## YbMo6S8 (R-3, rhombohedral, hexagonal axes)
Experimental results
unit cell: a = 9.16 Å

## LiTaO3
Experimental results
unit cell: a = 5.15 Å, c = 13.78 Å

## NbN (ε, hexagonal)
Experimental results
unit cell: a = 2.96 Å, c = 11.27 Å

## LaNi5H0.26 (P6/mmm)
Experimental results
unit cell: a = 5.03 Å, c = 3.99 Å